Reported measurements

## SiO2 (amorphous, film, (111) face, face is that of the Si substrate, with Si, Si's edge is higher)
Experimental results
size of the valence band offset: 4.42 eV

## Si (barrier for hole injection into gate oxide, with SiO2, Si's edge is higher)
Experimental results
size of the valence band offset: 4.7 eV

## GaAs ((111) face, InN on GaAs(111), type II, with InN)
Experimental results
size of the valence band offset: 0.94 eV

## CdTe (film, 2 nm Te on 2.4 um CdTe, with Te, Te's edge is higher)
Experimental results
size of the valence band offset: 0.87 eV

## GaAs ((110) face, amorphous Si on GaAs(110), with Si, Si's edge is higher)
Experimental results
size of the valence band offset: 0.05 eV

## InAs ((001) face, with GaSb, GaSb's edge is higher)
Experimental results
size of the valence band offset: 0.51 eV

## CuInSe2 (polycrystal, Cu-poor film surface, chemical bath deposited CdS, S/Se intermixing, with CdS, CuInSe2's edge is higher)
Experimental results
size of the valence band offset: 0.8 eV

## GaAs (GaAs/AlAs superlattice, approximate, with AlAs, GaAs's edge is higher)
Experimental results
size of the valence band offset: 0.55 eV

## GaAs ((001) face, ZnSe on GaAs(001), Se-rich interface, with ZnSe)
Experimental results
size of the valence band offset: 0.52 eV

## GaSb (with InAs, GaSb's edge is higher, 300 K)
Experimental results
size of the valence band offset: 0.51 eV

## GaAs (with Ge, Ge's edge is higher)
Experimental results
size of the valence band offset: 0.53 eV

## AlN (P63mc, wurtzite, with GaN)
Experimental results
size of the valence band offset: 0.7 eV

## InSb (Si overlayer on InSb substrate, with Si)
Experimental results
size of the valence band offset: 0 eV

## Fe2O3 (film, hematite, approximate value, with Nb2O5)
Experimental results
size of the valence band offset: 1 eV

## Si ((100) face, ultrathin oxide, 1000 C dry oxidation, with SiO2, Si's edge is higher)
Experimental results
size of the valence band offset: 4.49 eV

## AlAs (with GaAs)
Experimental results
size of the valence band offset: 0.46 eV

## AlN (film, AlN grown on InN, strained overlayer, with InN, InN's edge is higher)
Experimental results
size of the valence band offset: 1.32 eV

## GaSe (with Si)
Experimental results
size of the valence band offset: 0.74 eV

## Ge ((100) face, Ge grown on (1x1)As GaAs at 425 C, with GaAs)
Experimental results
size of the valence band offset: 0.54 eV

## ZnSe (film, (001) face, Se-treated GaAs surface, stoichiometric interface (Ga/As ratio 1), with GaAs)
Experimental results
size of the valence band offset: 0.6 eV

## GaN (film, GaN grown on InN, c-plane sapphire substrate, with InN, InN's edge is higher)
Experimental results
size of the valence band offset: 0.59 eV

## GaAs (with AlAs, GaAs's edge is higher)
Experimental results
size of the valence band offset: 0.5 eV

## (Al0.2Ga0.8)2O3 (β, ALD Al2O3, type I, with Al2O3, (Al0.2Ga0.8)2O3's edge is higher)
Experimental results
size of the valence band offset: 0.23 eV

## InP ((110) face, amorphous Si on InP(110), with Si, Si's edge is higher)
Experimental results
size of the valence band offset: 0.57 eV

## ZnO (film, on 4H-SiC, type-II, with SiC)
Experimental results
size of the valence band offset: 1.61 eV

## GaAs ((110) face, GaAs 1x1 starting surface, with Ge)
Experimental results
size of the valence band offset: 0.43 eV

## Ge (p-Ge on N,P-GaAs, with GaAs)
Experimental results
size of the valence band offset: 0.55 eV

## InAs ((100) face, InAs grown on GaSb at about 500 C, with GaSb)
Experimental results
size of the valence band offset: 0.51 eV

## Si (amorphous, film, hydrogenated amorphous Si (12-17% H) on crystalline Si, average over dopings and thicknesses, with Si)
Experimental results
size of the valence band offset: 0.458 eV

## InSb (with Si)
Experimental results
size of the valence band offset: 0 eV

## GaAs (with In0.5Ga0.5P)
Experimental results
size of the valence band offset: 0.3 eV

## Ge (film, (-1-1-1) face, Ge on GaAs (-1-1-1)As (1x1), 18 A Ge, with GaAs, Ge's edge is higher)
Experimental results
size of the valence band offset: 0.67 eV